Measured properties

[measured] Ga: cohesive energy = 65.4 kcal/mol
[measured] SrO (298 K): cohesive energy = 247 kcal/mol
[measured] K (enthalpy of sublimation): cohesive energy = 19.8 kcal/mol
[measured] Al (heat of formation of gaseous atoms): cohesive energy = 78 kcal/mol
[measured] Ta (heat of atomization at 25 C, 298 K): cohesive energy = 186.8 kcal/mol
[measured] Dy (P63/mmc, hcp): cohesive energy = 71.5 kcal/mol
[measured] Zn (hcp, sublimation enthalpy to monatomic gas, 298.15 K): cohesive energy = 31.17 kcal/mol
[measured] Nb (Im-3m, bcc, heat of sublimation): cohesive energy = 173 kcal/mol